Reported measurements

compound, source, unit cell
"Ti1.64Os2.36B2 (P-62m, 298 K)", measured, "a = 8.833 Å, c = 3.03 Å"